Reported measurements

Al2O3 (at 589 nm, γ) was studied experimentally, and its refractive index equals 1.7.
As measured, Ge (at 400 nm, measured in nitrogen atmosphere, 300 K) is found to have a refractive index of 4.2.
KCl (Fm-3m, at 1584 nm, sylvite, relative to air, 288 K) was studied experimentally, and its refractive index equals 1.4765.
SrS2O6(H2O)4 (trigonal 32, along c) was studied experimentally, and its refractive index equals 1.528.